Bandgap
- BP: 2.0 eV
- NiPS3: 1.6 eV